Measured properties

compound, source, piezoelectric coefficient e22 [C/m²]
"LiNbO3 (trigonal 3m, 298 K)", experimental, 2.4